By experiment, one obtains for PbTeO3 (congruent) a melting point of 566 °C.
By experiment, one obtains for KAlBr3I (incongruent) a melting point of 177 °C.
Measurements on Cs3Er2I9 yield a melting point of 667 °C.
By experiment, one obtains for CaTiO3 (perovskite) a melting point of 1980 °C.
By experiment, one obtains for NH4N(NO2)2 (solid) a melting point of 93 °C.
By experiment, one obtains for TaC (cubic (A1)) a melting point of 3780 °C.
Measurements on Mg3Sb2 yield a melting point of 1250 °C.
By experiment, one obtains for BeO (β, congruent) a melting point of 2550 °C.
By experiment, one obtains for Ba5Al2F16 a melting point of 905 °C.
Measurements on AlCl3 (sublimes at 180 C) yield a melting point of 190 °C.
By experiment, one obtains for Tl4PbSe3 (congruent) a melting point of 530 °C.
Measurements on Na4P2O7 (Na4P2O7-I) yield a melting point of 985 °C.